compound	density (measured) [g/cm³]
Yb (P63/mmc, α, close-packed hexagonal, 296 K)	6.9
GeTe (rhombohedral)	6.2